Measured properties

N2 (hcp, structure of molecular centres, 45 K) by measurement -> unit cell a = 4.03 Å
Nd3Co13B2 (P6/mmm, 295 K) by measurement -> unit cell a = 5.102 Å, c = 10.877 Å
KNbO3 (Pm-3m, cubic perovskite, high-temperature cubic phase) by measurement -> unit cell a = 4.021 Å
Ca2(In0.5Fe0.5)(PO4)(HPO4)2(H2O) by measurement -> unit cell a = 7.548 Å, b = 15.67 Å, c = 9.241 Å
LiGa (Fd-3m, NaTl type (B32)) by measurement -> unit cell a = 6.208 Å
BaMg2Al2(PO4)3(OH)3 (penikisite) by measurement -> unit cell a = 8.999 Å, b = 12.069 Å, c = 4.921 Å
Fe2MnAl (Fm-3m, L21, 298 K) by measurement -> unit cell a = 5.816 Å
Gd3Ni (D0_11) by measurement -> unit cell a = 6.95 Å, b = 9.68 Å, c = 6.36 Å
Mn(OH)2 (hP3) by measurement -> unit cell a = 3.32 Å
MgCaAl(PO4)2(OH)(H2O)4 (overite, orthorhombic) by measurement -> unit cell b = 18.746 Å
Y2Fe17N2.6 (P63/mmc, Th2Ni17 type) by measurement -> unit cell a = 8.65 Å, c = 8.44 Å
Bi2O3 (powder, α) by measurement -> unit cell a = 5.849 Å, b = 8.166 Å, c = 7.51 Å